Measured properties

In the laboratory, Rb3Sn(PSe5)(P2Se6) (monoclinic, calculated from X-ray cell) shows a density of 4.095 g/cm³.

According to lab measurements, Ga (solid, just below melting point, 302.75 K) has a density of 5.904 g/cm³.

In the laboratory, PbMg0.3Nb0.6Ti0.1O3 (ceramic) shows a density of 7.6 g/cm³.

According to lab measurements, S4N4 (P21/c) has a density of 2.22 g/cm³.

According to lab measurements, CaSeO4(H2O)2 has a density of 2.672 g/cm³.

According to lab measurements, Bi6Te2O13 (pingguite, calculated from cell) has a density of 8.64 g/cm³.

In the laboratory, SiC (theoretical (fully dense)) shows a density of 3.21 g/cm³.

According to lab measurements, Sr2Nb2O7 has a density of 5.1 g/cm³.

According to lab measurements, Cd4SiSe6 (α, monoclinic, X-ray density) has a density of 5.58 g/cm³.

In the laboratory, Pb6As2O7Cl4 (ecdemite) shows a density of 7.14 g/cm³.

In the laboratory, Pu (β, body-centred monoclinic, phase stable at 119-218 C) shows a density of 17.7 g/cm³.

In the laboratory, Ag2Te shows a density of 8.32 g/cm³.

According to lab measurements, NaAlSi3O8 (albite, given as specific gravity, natural mineral) has a density of 2.62 g/cm³.

In the laboratory, Ca(BiO)2(CO3)2 (I4/mmm, beyerite, calculated from unit cell) shows a density of 6.58 g/cm³.

In the laboratory, BaTi0.9Zr0.1O3 (ceramic, cubic, X-ray density) shows a density of 6.02 g/cm³.

According to lab measurements, Sm (trigonal) has a density of 7.5 g/cm³.

According to lab measurements, Al(H2PO4)3 (R-3c, rhombohedral) has a density of 2.37 g/cm³.

In the laboratory, B2O3 (dense high-pressure form with BO4 tetrahedra) shows a density of 3.11 g/cm³.

In the laboratory, Cr2Ge2Te6 (trigonal, calculated from X-ray cell, 293 K) shows a density of 6.091 g/cm³.

In the laboratory, Na2Fe(CN)5NO(H2O)2 (orthorhombic) shows a density of 1.72 g/cm³.

In the laboratory, Ag2Te (P21/c, hessite, III, monoclinic, X-ray density, 298 K) shows a density of 8.405 g/cm³.

According to lab measurements, K2FeCl5(H2O) (Pnma, erythrosiderite) has a density of 2.372 g/cm³.

In the laboratory, U (Cmcm, α, 0.01 wt% carbon) shows a density of 19.02 g/cm³.

According to lab measurements, Na (Im-3m, bcc) has a density of 0.973 g/cm³.

According to lab measurements, CaMoO4 (powellite) has a density of 4.23 g/cm³.

In the laboratory, La0.8Ca0.2Cr0.84Co0.1Mn0.06O3 (powder, orthorhombic perovskite, X-ray density) shows a density of 6.22 g/cm³.

According to lab measurements, TiSe2 (hexagonal) has a density of 5.26 g/cm³.

According to lab measurements, TiN (Fm-3m, osbornite, calculated from unit cell) has a density of 5.4 g/cm³.

According to lab measurements, Cd2P2Se6 (rhombohedral, experimental) has a density of 5.12 g/cm³.

In the laboratory, GaS (hexagonal lamellar) shows a density of 3.86 g/cm³.

According to lab measurements, CaB2U2O10 (C2, monoclinic) has a density of 5.26 g/cm³.

According to lab measurements, Ag2S (α, monoclinic) has a density of 7.23 g/cm³.